In the laboratory, Li2SO4(H2O) (at 1709 nm, middle principal value, 298 K) shows a refractive index of 1.4588.
According to lab measurements, HgGa2S4 (at 600.9 nm, in the basal plane, 298 K) has a refractive index of 2.6112.
In the laboratory, CaSiO3 (powder, wollastonite, mean index, mineral filler) shows a refractive index of 1.63.
In the laboratory, PCl5 (at 589 nm, tetragonal, along c) shows a refractive index of 1.708.
According to lab measurements, SrVSi2O7 (at 589 nm, haradaite, middle principal value) has a refractive index of 1.72.
In the laboratory, Gd2O2S (ceramic, Tb-doped scintillator) shows a refractive index of 2.3.
In the laboratory, Al2O3 (film, at 550 nm, deposited at 313 K) shows a refractive index of 1.54.
In the laboratory, GaAs (wavelengths 0.7-3 mm) shows a refractive index of 3.6.
According to lab measurements, LiNbO3 (R3c, at 650 nm, congruent composition, along c) has a refractive index of 2.1964.
According to lab measurements, Al23O27N5 (at 3 GHz, 295 K) has a refractive index of 3.046.
In the laboratory, Na2Ca(SO4)2 (at 589 nm, greatest principal value) shows a refractive index of 1.536.
According to lab measurements, CaB2O4(H2O)4 (at 589 nm, frolovite) has a refractive index of 1.572.
In the laboratory, Al(OH)3 (at 589 nm, gibbsite, single listed index) shows a refractive index of 1.566.
According to lab measurements, Lu3Al5O12 (at 589 nm, garnet, synthetic) has a refractive index of 1.83.
According to lab measurements, K6Te(MoO4)6(H2O)8 (at 589 nm, greatest principal value) has a refractive index of 1.76.
In the laboratory, CaF2 (at 200 nm) shows a refractive index of 1.4951.